Reported measurements

- MnS (Fm-3m, α (alabandite), 298.15 K): formation enthalpy (measured) -205 kJ/mol
- Th2Se3 (298 K): formation enthalpy (measured) -936 kJ/mol
- La2Se3 (cubic, 298 K): formation enthalpy (measured) -933 kJ/mol
- AlCl3 (298 K): formation enthalpy (measured) -697.4 kJ/mol